Measured properties

composition & method & vacancy migration energy [kcal/mol] \\
\hline
AgCl (mobility activation enthalpy, CdCl2-doped, for Ag) & experiment & 6.9 \\
Au & experiment & 20 \\